Values from experiment

compound	elastic constant C11 (experimental) [GPa]
SrO (240 K)	168.2